Experimental results

GeSb4Te7 (layered tetradymite-like, silver-saturated, extrapolated from 455-505 K, 298 K) by measurement -> standard entropy 557.16 J/(mol K)
BeH2 (298 K) by measurement -> standard entropy 17.6 J/(mol K)
S (rhombic, 298.15 K) by measurement -> standard entropy 31.82 J/(mol K)
Sc(OH)3 (298 K) by measurement -> standard entropy 100 J/(mol K)
Mg2Si (Fm-3m, C1, 298 K) by measurement -> standard entropy 75.77 J/(mol K)
SeO2 (tetragonal) by measurement -> standard entropy 67 J/(mol K)
KBr (298.15 K) by measurement -> standard entropy 95.94 J/(mol K)
MgO (periclase, 298 K) by measurement -> standard entropy 26.94 J/(mol K)
NaAlSi3O8 (high albite, 298 K) by measurement -> standard entropy 229 J/(mol K)
(CdSO4)3(H2O)8 (monoclinic) by measurement -> standard entropy 689 J/(mol K)
KAlSi2O6 (leucite, 298.15 K) by measurement -> standard entropy 200.2 J/(mol K)
Pd (Fm-3m, fcc (A1), 298 K) by measurement -> standard entropy 37.8 J/(mol K)
MgAl2O4 (Fd-3m, spinel, 298 K) by measurement -> standard entropy 84.535 J/(mol K)
FeSO4(H2O)7 (P21/c, melanterite, 298.15 K) by measurement -> standard entropy 409 J/(mol K)
LaCl3(H2O)7 (298 K) by measurement -> standard entropy 462.8 J/(mol K)
PbO (yellow, orthorhombic, 298 K) by measurement -> standard entropy 68.7 J/(mol K)
Ca2P2O7 (298 K) by measurement -> standard entropy 189.4 J/(mol K)
SiO2 (amorphous) by measurement -> standard entropy 47 J/(mol K)
BaO2 (298 K) by measurement -> standard entropy 93.1 J/(mol K)
KBrO4 (298 K) by measurement -> standard entropy 170.1 J/(mol K)
PtS2 (trigonal) by measurement -> standard entropy 75 J/(mol K)
MgSiO3 (enstatite, 298 K) by measurement -> standard entropy 67.9 J/(mol K)
SiI4 (298 K) by measurement -> standard entropy 258.1 J/(mol K)
Hg2F2 (298 K) by measurement -> standard entropy 161 J/(mol K)
Pr2O3 (298 K) by measurement -> standard entropy 158.68 J/(mol K)
SrCO3 (strontianite, 298.15 K) by measurement -> standard entropy 97.07 J/(mol K)
Fe1.04Se (β, 298.15 K) by measurement -> standard entropy 72.1 J/(mol K)
K4P2O7 by measurement -> standard entropy 318 J/(mol K)
XeF4 (solid) by measurement -> standard entropy 167 J/(mol K)
Ag (298 K) by measurement -> standard entropy 42.57 J/(mol K)
BiBr3 (298.15 K) by measurement -> standard entropy 195.4 J/(mol K)
Tl (P63/mmc, α-Tl, hcp, 298 K) by measurement -> standard entropy 64.3 J/(mol K)